Experimental results

formula	shear modulus (experimental) [GPa]
TlCl (Pm-3m, CsCl type, Hill average from single-crystal constants, 300 K)	9.24
NaCl (450 K)	13.39
ScH1.99 (298 K)	62
SiO2 (amorphous, 293 K)	29.6
Ca5(PO4)3F (fluorapatite, isotropic polycrystal average)	46.6
Pr (P63/mmc, dhcp)	13.5
NaBr (Fm-3m, rock salt, Hill average of single-crystal constants, 300 K)	11.41
Na (Im-3m, bcc)	3.5
Mg	17.1
KCl (sylvite, isotropic polycrystal average)	9.4
CoSb3 (Im-3, skutterudite, 99% dense, 298 K)	60
KCl (isotropic average from single-crystal constants, 300 K)	9.47
Cu0.71Zn0.29 (70-30 brass by weight, 298 K)	41.4
Ti2AlC (polycrystal)	118
Ni (293 K)	73.5
Ce (isotropic aggregate, extrapolated to 0 K, averaged literature data, 0 K)	13.53